{"formula": "BaNd2O4 (CaFe2O4 type)", "source": "lab-measured", "unit cell": "a = 10.592 Å, b = 12.454 Å, c = 3.602 Å"}